Laboratory data

- Cd4GeS6 (monoclinic): unit cell (measured) b = 7.09 Å
- Na8K3Fe(SO4)6(OH)2(H2O)10 (R-3, ungemachite): unit cell (measured) a = 10.86 Å, c = 24.87 Å
- NaIn(SiO3)2 (clinopyroxene): unit cell (measured) a = 9.92 Å, b = 9.13 Å, c = 5.37 Å
- Ca3Zn3(TeO6)2 (yafsoanite): unit cell (measured) a = 12.63 Å
- CrB (orthorhombic): unit cell (measured) a = 2.97 Å
- Ca2SnS4 (orthorhombic): unit cell (measured) a = 13.89 Å
- Sm (P63/mmc, β (hcp), 723 K): unit cell (measured) a = 3.66 Å, c = 5.84 Å
- MnFe2(PO4)2(OH)2(H2O)8 (pseudolaueite): unit cell (measured) a = 9.65 Å, c = 10.19 Å
- Gd (Im-3m, β (bcc, A2), high-temperature phase, above 1533 K): unit cell (measured) a = 4.05 Å
- Ni0.981P0.002Sn0.017 (Fm-3m, fcc, Cu type, composition from microprobe): unit cell (measured) a = 3.54 Å
- BiVO4 (I41/amd, dreyerite, zircon type): unit cell (measured) a = 7.3 Å, c = 6.46 Å
- Ag2S (Im-3m, argentite, high-temperature phase): unit cell (measured) a = 4.88 Å
- CrTm4S7 (Y5S7 type): unit cell (measured) a = 12.46 Å, b = 3.74 Å, c = 11.26 Å
- YBa2Cu3O6.67 (orthorhombic): unit cell (measured) a = 3.83 Å, b = 3.89 Å, c = 11.74 Å
- NdMg3 (Fm-3m, powder, BiF3 type): unit cell (measured) a = 7.36 Å
- TmRh4B4 (orthorhombic LuRh4B4 type): unit cell (measured) a = 7.43 Å, b = 22.28 Å, c = 7.46 Å